| formula | refractive index, measured |
|---|---|
| Al2SiO5 (Pnnm, at 589 nm, andalusite, greatest principal value) | 1.639 |
| ZrO2 (film, at 400 nm) | 2.11 |